{"formula": "Gd2Fe14C (4c site, for Fe, 4.2 K)", "source": "measured", "hyperfine field [T]": 28}
{"formula": "Fe2Zr (Fd-3m, cubic Laves, Fe1 site, in annealed multiphase Fe75Zr25, for Fe, 298 K)", "source": "measured", "hyperfine field [T]": 18}
{"formula": "GdNiIn (P-62m, polycrystal, ZrNiAl type, dilute 111Cd probe at In site, low-temperature saturation value, for Cd)", "source": "measured", "hyperfine field [T]": 12}
{"formula": "Fe0.72Pt0.28 (Pm-3m, ordered L1_2, for Fe, 5 K)", "source": "measured", "hyperfine field [T]": 34}
{"formula": "Tb3Fe5O12 (garnet, tetrahedral d site, for Fe, 295 K)", "source": "measured", "hyperfine field [T]": 40}
{"formula": "Y3Fe5O12 (Ia-3d, powder, garnet, tetrahedral 24(d) site, for Fe, 298 K)", "source": "measured", "hyperfine field [T]": 39}
{"formula": "Fe23B6 (larger of two reported fields, approximate, for Fe)", "source": "measured", "hyperfine field [T]": 29}
{"formula": "Gd3Fe5O12 (Ia-3d, garnet, tetrahedral d site, for Fe, 80 K)", "source": "measured", "hyperfine field [T]": 47}
{"formula": "KFeF3 (for Fe, 4.2 K)", "source": "measured", "hyperfine field [T]": 18}
{"formula": "Fe2.91Sn0.09O4 (powder, spinel, octahedral B2 site near Sn, 55 nm particles, for Fe, 300 K)", "source": "measured", "hyperfine field [T]": 43}
{"formula": "Fe2O3 (R-3c, powder, hematite, hematite component in NaOH-treated coal coke, sample L02, for Fe, 298 K)", "source": "measured", "hyperfine field [T]": 51}
{"formula": "Sr0.7Nd0.3Fe9.7Co0.3O19 (P63/mmc, powder, magnetoplumbite, 12k site, nominal Fe-deficient composition, for Fe, 298 K)", "source": "measured", "hyperfine field [T]": 42}
{"formula": "GdMnSi (at dilute Sn-119 impurity atoms, field is negative, for Sn, 5 K)", "source": "measured", "hyperfine field [T]": 28}
{"formula": "Fe3Al0.5Si0.5 (Fe with 4 Fe nearest neighbours (A,C site), for Fe, 298 K)", "source": "measured", "hyperfine field [T]": 21}
{"formula": "Cs2FeF5(H2O) (low-temperature saturation value, for Fe)", "source": "measured", "hyperfine field [T]": 52}
{"formula": "Mg0.75Mn0.5Fe1.75O4 (first of two superimposed spectra, for Fe, 293 K)", "source": "measured", "hyperfine field [T]": 45}
{"formula": "Fe3O4 (Fd-3m, inverse spinel, A site, above Verwey transition, for Fe)", "source": "measured", "hyperfine field [T]": 49}
{"formula": "Y2Fe14B (16k2 site, for Fe, 298 K)", "source": "measured", "hyperfine field [T]": 29}
{"formula": "Fe (Im-3m, α, bcc, for Fe)", "source": "measured", "hyperfine field [T]": 33}
{"formula": "Lu2Fe14B (16k2 site, for Fe, 298 K)", "source": "measured", "hyperfine field [T]": 25}
{"formula": "Np3S5 (site I, for Np, 4.2 K)", "source": "measured", "hyperfine field [T]": 255}
{"formula": "Fe7(Se0.85Te0.15)8 (A1 site, for Fe, 298 K)", "source": "measured", "hyperfine field [T]": 22}
{"formula": "NpC (for Np, 4.2 K)", "source": "measured", "hyperfine field [T]": 479}
{"formula": "CuFeS2 (powder, chalcopyrite, in 15 min leach residue, for Fe, 300 K)", "source": "measured", "hyperfine field [T]": 34}